Values from experiment

compound & method & unit cell \\
\hline
Yb2Cu2O5 (powder) & experiment & a = 10.724 Å, b = 12.337 Å, c = 3.432 Å \\
Cu20Sn6 (hexagonal) & experiment & a = 7.33 Å, c = 7.87 Å \\
Ca5Ga6O14 (Ca5Al6O14 type) & experiment & a = 11.511 Å, b = 11.282 Å, c = 10.489 Å \\
ZnLi(PO3)3 & experiment & a = 8.32 Å, b = 8.517 Å, c = 8.623 Å \\
Sr2V(PO4)2(H2PO4) & experiment & a = 11.078 Å, b = 11.742 Å, c = 8.951 Å \\
LaAg0.32Au0.68Sb2 (powder) & experiment & a = 4.42 Å, c = 10.572 Å \\
Al2(WO4)3 & experiment & a = 9.139 Å, b = 12.596 Å, c = 9.06 Å \\
LaPbBiOS3 (polycrystal, tetragonal) & experiment & a = 4.097 Å, c = 19.8 Å \\
(VO)2P2O7 (powder, γ) & experiment & a = 9.571 Å, b = 7.728 Å, c = 16.568 Å \\
Fe2SiS4 (olivine) & experiment & a = 12.405 Å, b = 7.2 Å, c = 5.813 Å \\
HgBa2Ca2Cu3O8 (P4/mmm, oxygen content 8+δ) & experiment & a = 3.85 Å, c = 15.784 Å \\
LuOsB2 (orthorhombic LuRuB2 type) & experiment & a = 5.809 Å, b = 5.231 Å, c = 6.318 Å \\